compound & method & magnetic order \\
\hline
Sr2CuWO6 (perovskite) & experiment & antiferromagnetic \\
NdFe2Si2 & experiment & antiferromagnetic \\
MnAs0.75Sb0.25 & experiment & ferromagnetic \\
UCu2Ge2 (I4/mmm) & experiment & ferromagnetic \\
La2CuO4 (orthorhombic) & experiment & antiferromagnetic \\
Ni0.98Co0.02 (powder) & experiment & ferromagnetic \\
CuSO4 (canted, weak ferromagnetism) & experiment & antiferromagnetic \\
NdCr2Si2C (P4/mmm, polycrystal, CeMg2Si2 type) & experiment & ferromagnetic \\
FeF2 (P42/mnm, rutile, crystalline) & experiment & antiferromagnetic \\
Gd0.25Cu0.75 (amorphous) & experiment & ferromagnetic \\
BiFe0.5Cr0.5O3 (perovskite, disordered B site) & experiment & antiferromagnetic \\
Sn0.98Mn0.02Te (1e+20 carriers per cm³) & experiment & ferromagnetic \\
Sr2IrO4 (I41/a, canted, with weak ferromagnetic moment) & experiment & antiferromagnetic \\
Pr2Br5 & experiment & antiferromagnetic \\
Na0.5CoO2 (charge-ordered insulating state) & experiment & antiferromagnetic \\
Rh2CoSb & experiment & ferromagnetic \\
LiCrSi2O6 (monoclinic pyroxene) & experiment & antiferromagnetic \\
Sr2VO4 (layered perovskite, tetragonal, oxygen-deficient Sr2VO(4-delta)) & experiment & antiferromagnetic \\
Fe (film, ultrathin film, few atomic layers) & experiment & ferromagnetic \\
UPt3 (P63/mmc, MgCd3 type) & experiment & antiferromagnetic \\
CaFe3O(Si2O7)(OH) (ilvaite) & experiment & antiferromagnetic \\
CeNi0.85Pt0.15 (Cmcm, CrB type) & experiment & ferromagnetic \\
CaFeO3 (tetragonal perovskite, helical) & experiment & antiferromagnetic \\
Mn3O4 (tetragonal spinel (c/a > 1), Yafet-Kittel canted) & experiment & ferrimagnetic \\
Tb (P63/mmc, hcp, helical antiferromagnetic between 220 and 230 K) & experiment & ferromagnetic \\
Co3(PO4)2 & experiment & antiferromagnetic \\
Mn3O4 (I41/amd, α, hausmannite) & experiment & ferrimagnetic \\
BiCoO3 (P4mm, powder, tetragonal perovskite, C-type, moments along c) & experiment & antiferromagnetic \\
BaFeF5 (weak ferromagnetic component) & experiment & antiferromagnetic \\
Ni66Co34 & experiment & ferromagnetic \\
KCuF3 (A-type, both tetragonal polytypes, spins in ab plane) & experiment & antiferromagnetic \\
Ba2MnGe2O7 (P-421m, melilite) & experiment & antiferromagnetic \\